composition & method & unit cell \\
\hline
Fe5Si3O12 (Ia-3d, skiagite (garnet), 298 K) & experiment & a = 11.72 Å \\
Sr(UO2)6(MoO4)7(H2O)19 & experiment & a = 11.166 Å, b = 20.281 Å, c = 24.061 Å \\
S (orthorhombic, 298 K) & experiment & a = 10.47 Å \\
AmI3 (PuBr3 type) & experiment & a = 4.28 Å, b = 13.94 Å, c = 9.974 Å \\
LiHfS2 & experiment & a = 3.56 Å \\
Eu(OH)3 (hexagonal) & experiment & a = 6.32 Å, c = 3.62 Å \\
Cr3Si (cubic) & experiment & a = 4.55 Å \\
C (powder, new allotrope from Ries crater, not graphite) & experiment & a = 8.948 Å, c = 14.078 Å \\
AgTcO4 (I41/a, scheelite) & experiment & a = 5.319 Å, c = 11.875 Å \\
KAlSi2O6 (I41/a) & experiment & a = 12.98 Å, c = 13.68 Å \\
Cs (Im-3m, A2 (bcc), 173 K) & experiment & a = 6.079 Å \\
Be2C (Fm-3m, CaF2 type) & experiment & a = 4.34 Å \\